Values from experiment

ZrS3 (Ag mode, 298 K) | lab-measured | highest zone-centre phonon 529 cm⁻¹